## Ca5Ta2Ti0.7Zr0.3O12 (ceramic, at microwave frequencies)
Experimental results
static permittivity: 36

## (Pb(Zn0.3333Nb0.6667)O3)0.92(PbTiO3)0.08 (free (constant stress), poled along pseudocubic [001], along c)
Experimental results
static permittivity: 7700

## NdGaO3
Experimental results
static permittivity: 23

## BaTiO3 (low frequency, tetragonal 4mm, along c)
Experimental results
static permittivity: 135

## Pb(Zr0.95Ti0.05)O3 (R3c, ceramic, rhombohedral R3c, unpoled, at 1 kHz, doped with about 2% Nb, 298 K)
Experimental results
static permittivity: 350

## Gd2(MoO4)3 (orthorhombic, point group mm2, unclamped (constant stress), along c)
Experimental results
static permittivity: 10

## InI (orthorhombic, 298 K)
Experimental results
static permittivity: 26

## SiO2 (amorphous, at 1 MHz)
Experimental results
static permittivity: 3.6

## K4Fe(CN)6(H2O)3 (along b, 218.5 K)
Experimental results
static permittivity: 6

## CaO (at 1 MHz)
Experimental results
static permittivity: 11

## Na0.5K0.5NbO3 (ceramic, orthorhombic perovskite, hot pressed, poled, free (constant stress), parallel to poling axis)
Experimental results
static permittivity: 420

## AgBr (at 10 kHz, 293 K)
Experimental results
static permittivity: 12

## TiO2 (P42/mnm, rutile, at 1 kHz, 298 K)
Experimental results
static permittivity: 100

## (Zr0.8Sn0.2)TiO4 (ceramic, at 9.2 GHz, 0.2 wt% NiO added)
Experimental results
static permittivity: 36

## AlN (P63mc, ceramic, wurtzite, at 1 MHz, >99.5% purity)
Experimental results
static permittivity: 8.9

## Bi1.5ZnNb1.5O7 (Fd-3m, ceramic, cubic pyrochlore (α-BZN), MOD powder, sintered at 900 C)
Experimental results
static permittivity: 142